Experiments find that UAs0.65Se0.35 (approximate) has a Curie temperature of 138 K.